Laboratory data

Experiment gives Tl2Ba2CaCu2O8 (I4/mmm, 2212, tetragonal I4/mmm) a unit cell of a = 3.9 Å, c = 29.4 Å.
Experiment gives Na0.82WO3 (Pm-3m, cubic perovskite) a unit cell of a = 3.85 Å.
Experiments find that SrF2 has a unit cell of a = 5.79 Å.
Experiments find that CaSiO3 (α-wollastonite, triclinic) has a unit cell of a = 7.94 Å, b = 7.32 Å, c = 7.07 Å.
Experiment gives LaLi(WO4)2 (I41/a, scheelite type) a unit cell of a = 5.34 Å, c = 11.63 Å.
Experiment gives Mg2La8Si6O26 (apatite) a unit cell of a = 9.59 Å, c = 7.05 Å.
Experiment gives LiNi0.5Ti0.5O2 (LiFeO2 structure) a unit cell of a = 4.14 Å.
Experiment gives Sm3S4 (I-43d, Th3P4 type) a unit cell of a = 8.54 Å.
Experiment gives Ca2Mg(PO4)2(H2O)2 (collinsite) a unit cell of a = 5.73 Å, b = 6.78 Å, c = 5.44 Å.
Experiments find that Mo3Os (Pm-3n, β-W type, at 25 at.% Os) has a unit cell of a = 4.97 Å.
Experiments find that Pu2O3 (P-3m1, powder, β, La2O3 type, 40 K) has a unit cell of a = 3.84 Å, c = 5.92 Å.
Experiments find that Gd1.14Fe4B4 (full superstructure period, 298 K) has a unit cell of c = 113.68 Å.